Experimental results

CaMgSi2O6 (diopside, 298 K) | measured | elastic constant C46 7.3 GPa